formula, source, Schottky barrier for electrons [eV]
"TiO2 (film, rutile, thermally grown oxide, contact annealed at 190 C in air, with Ni, 298 K)", experimental, 1
"GaN (film, 3e+16 carriers per cm³, homoepitaxial, ideality factor 1.05, with Ni)", experimental, 0.75
"GaAs ((110) face, n-type, clean surface, with Sn)", experimental, 0.82
"Ge (n-type, with Ir, 300 K)", experimental, 0.42
"Si (n-type Si, with ErSi1.7)", experimental, 0.4
"GaP (n-type, highest reported value, with Ni, 300 K)", experimental, 1.27
"Si (n-type, highest reported value, with MoSi2)", experimental, 0.69
"InP (n-type; average where reported values spread, with Ag, 300 K)", experimental, 0.54
"InP (n-type, highest reported value, with Pd, 300 K)", experimental, 0.41
"GaAs (n-type, NH4OH:H2O cleaned, contact annealed at 350 C, with Cr)", experimental, 0.77
"Si (n-type; average where reported values spread, with Cu, 300 K)", experimental, 0.8
"Si (amorphous, film, n-type, hydrogenated glow-discharge a-Si, with Pt)", experimental, 1.1
"Si ((001) face, n-type, centre of Gaussian barrier distribution, standard deviation 0.005 eV, with Au)", experimental, 0.82
"GaAs ((110) face, n-type, clean surface, with Al)", experimental, 0.87
"InP ((100) face, in situ cleaned, (4x2) surface, n-type, with Ag)", experimental, 0.43
"GaAs (contact codeposited in UHV, with CoAs)", experimental, 0.85
"Ge (n-type, sputtered nitride with 54.2% N, with TaN)", experimental, 0.22
"CdS (n-type, vacuum-cleaved surface, with Au)", experimental, 0.8
"GaAs ((100) face, electroless Au on Pd-activated surface, submonolayer Pd at interface, with Au, 298 K)", experimental, 0.83
"In0.46Ga0.54P (film, zero-bias barrier extrapolated to 0 K, chemically etched surface with interface layer, with In)", experimental, 0.75
"Si (n-type Si; silicide contact formed by depositing Pd20W80 alloy at 100 C, unannealed, with Pd2Si)", experimental, 0.74
KBr (with Ag), experimental, 4.3
"HfO2 (film, ALD film on (100) Si, with Al)", experimental, 2.5
"GaN (n+ GaN, conventionally cleaned, Au-capped Pt, effective barrier, ideality factor 1.6-1.8, with Pt)", experimental, 0.81